Take the band gap of ZnCd₄Te₅ to be around 1.64 eV.

For AuZn₃, the band gap is zero.